Measured properties

[measured] Ge (intrinsic material, 300 K): hole mobility = 1900 cm²/(V s)
[measured] GaN (film, 3e+17 carriers per cm³, p-type, Mg-doped, annealed in N2 at 700 C): hole mobility = 10 cm²/(V s)
[measured] Sn (alpha, 298 K): hole mobility = 2400 cm²/(V s)
[measured] SiC (3C, Hall, 300 K): hole mobility = 20 cm²/(V s)